Measured properties

compound & method & isomer shift [mm/s] \\
\hline
Dy1.152Fe4B4 (relative to α-Fe, for Fe, 300 K) & experiment & 0.014 \\
FeCl3 (relative to alpha-Fe, for Fe, 298 K) & experiment & 0.44 \\
Fe2O3 (maghemite, against metallic Fe, octahedral B site, for Fe, 4 K) & experiment & 0.48 \\
(Mg0.9Fe0.1)3Si4O10(OH)2 (talc, against Fe metal; octahedral Fe2+, for Fe, 298 K) & experiment & 1.15 \\
RuO4 (relative to ruthenium metal, for Ru) & experiment & 1.06 \\
FeS2 (Pa-3, pyrite, relative to metallic iron, for Fe, 81 K) & experiment & 0.4 \\
SrTeO4 (against 125I/Cu, for Te, 80 K) & experiment & -0.89 \\
Ba0.2La0.8CoO3 (relative to Fe metal; low-energy line, low-spin trivalent and tetravalent sites, for Fe, 407 K) & experiment & 0.03 \\